compound & method & linear thermal expansion coefficient [10⁻⁶/K] \\
\hline
Mn (I-43m, alpha, 273 to 373 K) & experiment & 22 \\
Fe (400 K) & experiment & 13 \\
CdO (Fm-3m, NaCl type, mean coefficient on heating, labelled alpha-1000) & experiment & 13 \\
NdBaCoFeO5 (double perovskite, oxygen content 5+delta) & experiment & 20 \\
Pu0.29Am0.07Zr0.64 (approximate, high-temperature phase above about 710 C) & experiment & 5 \\
Mg2Si2O6 (clinoenstatite, mean from room temperature, along a) & experiment & 12 \\
Zr (hexagonal, in the basal plane, 298 K) & experiment & 4.5 \\
TiO2 (polycrystal, 100 to 1400 K) & experiment & 8.8 \\